Laboratory data

Sc (P63/mmc, α, hcp, 300 K) | measured | shear modulus 29.4 GPa
EuPO4 (monazite) | measured | shear modulus 63 GPa
Al (polycrystal, 298 K) | measured | shear modulus 26.67 GPa
Cr2AlC (211 MAX phase) | measured | shear modulus 116 GPa
Fe (99.9+% purity) | measured | shear modulus 80 GPa
ThO2 (ceramic, 3.73% porosity) | measured | shear modulus 89.39 GPa
MgSiO3 (perovskite, VRH average from single-crystal moduli, 295 K) | measured | shear modulus 184.2 GPa
Cu (fcc) | measured | shear modulus 45.6 GPa
Al (isotropic aggregate, 293 K) | measured | shear modulus 26.2 GPa
Mg2SiO4 (700 K) | measured | shear modulus 76 GPa
Co (P63/mmc, ε, hcp) | measured | shear modulus 77.3 GPa
H2O (ice) | measured | shear modulus 3.41 GPa
Cu (Fm-3m, fcc, Hill average from measured single-crystal constants, 4.2 K) | measured | shear modulus 51.5 GPa
MgF2 | measured | shear modulus 54.7 GPa
MoSi2 (I4/mmm, tetragonal, sample density 6.041 g/cm3, about 97% dense) | measured | shear modulus 166.5 GPa
Mg1.7Fe0.22SiH0.16O4 (Fd-3m, hydrous ringwoodite, aggregate average) | measured | shear modulus 103 GPa